Measured properties

Experiment gives Bi12GeO20 an elastic constant C44 of 26 GPa.
Experiments find that GaAs (298 K) has an elastic constant C44 of 60 GPa.
Experiments find that CsI has an elastic constant C44 of 6.3 GPa.
Experiment gives Pt (cubic) an elastic constant C44 of 76 GPa.
Experiments find that NH4H2PO4 (tetragonal, 293 K) has an elastic constant C44 of 8.6 GPa.
Experiments find that Mo3Si (fitted to indentation moduli, uncertainty 15 GPa) has an elastic constant C44 of 130 GPa.
Experiment gives Fe (α, 298 K) an elastic constant C44 of 117 GPa.
Experiment gives LiF (Fm-3m, rock salt) an elastic constant C44 of 65 GPa.